Laboratory data

Task: give the experimental result for (NbSe4)10I3 (full Peierls gap, below 283 K transition, resistivity vs temperature).
Answer: band gap 0.3 eV

Task: give the experimental result for ZnTe (extrapolated to 0 K, Varshni fit, 0 K).
Answer: band gap 2.4 eV

Task: give the experimental result for CuInSe2 (chalcopyrite, direct, 77 K).
Answer: band gap 1.0 eV

Q: What band gap has been measured for AlAs (extrapolated to 0 K, 0 K)?
A: 2.2 eV.

Q: What band gap has been measured for Cu0.5Pb1.75GeS4 (cubic)?
A: 1.5 eV.

Task: give the experimental result for InAs (direct).
Answer: band gap 0.3 eV

Q: What band gap has been measured for InAs (direct)?
A: 0.3 eV.

Q: What band gap has been measured for AlAs (F-43m, zincblende, indirect, X minimum, 300 K)?
A: 2.2 eV.

Task: give the experimental result for LiGaTe2 (I-42d, chalcopyrite).
Answer: band gap 2.3 eV

Q: What band gap has been measured for BiI3 (indirect, absorption and emission spectra, 1.6 to 77 K)?
A: 2.0 eV.

Q: What band gap has been measured for NaK3Sn3Se8 (tetragonal)?
A: 2.2 eV.

Task: give the experimental result for CsGaSnS4 (β, cubic).
Answer: band gap 2.8 eV

Q: What band gap has been measured for CuInSe2 (film, sputtered, rough film, electrolyte electroreflectance)?
A: 1.0 eV.

Task: give the experimental result for Zn2In2S5 (R3m, IIIa, direct, E perpendicular to c, absorption, 300 K).
Answer: band gap 2.7 eV

Q: What band gap has been measured for BaB2O4 (β, direct, 298 K)?
A: 6.2 eV.

Task: give the experimental result for Ga0.484In0.516P (film, PL peak energy, very low ordering, grown on (111)Ga GaAs, composition from Raman, photoluminescence peak, 298 K).
Answer: band gap 1.9 eV